Reported measurements

- PbZr0.45Ti0.55O3 (ceramic): ferroelectric Curie temperature (measured) 400 °C
- Pb(Sc0.5Ta0.5)O3 (listed for 4 V/um bias): ferroelectric Curie temperature (measured) 25 °C